| Compound | E_g (eV) |
|---|---|
| CdTl2SnSe4 | 1.39 |
| CdI2 | 3.5 |
| CdIn2Se2S2 | 1.95 |
| Cd4GeS6 | 2.52 |